compound	defect level below the conduction band (measured) [meV]
Si (donor, valley-orbit split excited 1s(E) state, for As)	31
Si (donor, Er-related centre with oxygen, for Er, 4.2 K)	218
Si (double donor, neutral state (0/+), ground state, for oxygen thermal donor TDD5)	60
CdTe (donor, Cd site, extrapolated from excited-state shifts, for In)	14
Al0.11Ga0.89As (film, apparent thermal emission activation energy, undoped MOVPE layer, for EL2)	830
SiC (4H, donor, cubic site, for P)	120
ZnSe (zincblende, donor, Zn site, 1s ground state, for Ga)	28
ZnO (donor, for Ga)	55
Ge (donor, for Bi)	13
Si (donor, excited state 1s(T2), for As)	33
Ge (donor, for P)	13
Ga2O3 (C2/m, β, shallow donor, for Si)	30